La0.91Mg2.09Ni9 (R-3m, powder, PuNi3 type) by measurement -> unit cell a = 4.899 Å, c = 23.957 Å
PrCrO3 (GdFeO3 type) by measurement -> unit cell a = 5.444 Å, b = 5.484 Å, c = 7.71 Å
Ce(CO3)F (P-62c, bastnäsite) by measurement -> unit cell a = 7.16 Å, c = 9.79 Å
CuLaS2 (monoclinic, unique axis c) by measurement -> unit cell b = 6.91 Å
Au49Al36Yb15 (Im-3, Tsai-type 1/1 approximant) by measurement -> unit cell a = 14.5 Å
VH2 (γ, fcc) by measurement -> unit cell a = 4.27 Å
Tc (hexagonal close-packed, 298 K) by measurement -> unit cell a = 2.741 Å, c = 4.398 Å
Nb0.798Al0.202 (Pm-3n, A15) by measurement -> unit cell a = 5.196 Å
SiO2 (α-quartz, 13 K) by measurement -> unit cell a = 4.902 Å, b = 4.902 Å, c = 5.4 Å
Nb5Ge3 (I4/mcm, W5Si3 type) by measurement -> unit cell a = 10.14 Å, c = 5.15 Å
Bi2Te3 (R-3m, tellurobismuthite, hexagonal axes) by measurement -> unit cell a = 4.383 Å, c = 30.487 Å
Ag0.5V0.5PS3 by measurement -> unit cell a = 5.921 Å, b = 10.684 Å, c = 6.755 Å
La0.3Ir4Ge0.9Sb11.1 (Im-3, polycrystal, skutterudite, nominal composition, refined La occupancy 0.21) by measurement -> unit cell a = 9.224 Å
Zr(NO3)4(H2O)5 (triclinic) by measurement -> unit cell a = 8.05 Å, b = 8.2 Å, c = 10.6 Å
Al2S3 (P63mc, β, wurtzite (disordered)) by measurement -> unit cell a = 3.58 Å, c = 5.83 Å
SiO2 (coesite (monoclinic), 298 K) by measurement -> unit cell a = 7.17 Å
Ni(OH)2 (powder, β) by measurement -> unit cell c = 4.585 Å
V (bcc) by measurement -> unit cell a = 3.02 Å
Na3(NO3)(SO4)(H2O) (darapskite) by measurement -> unit cell a = 10.571 Å, b = 6.917 Å, c = 5.189 Å
RbFeF4 (α, tetragonal, 298 K) by measurement -> unit cell a = 7.63 Å, c = 6.27 Å
CoBr2 (hexagonal) by measurement -> unit cell c = 6.132 Å
CaAl2(Al2Si2O10)(OH)2 (margarite) by measurement -> unit cell a = 5.1 Å, b = 8.83 Å, c = 19.15 Å
ErFe11TiN (I4/mmm, ThMn12 type) by measurement -> unit cell a = 8.57 Å, c = 4.8 Å
GdCl3(H2O)6 (298 K) by measurement -> unit cell a = 9.651 Å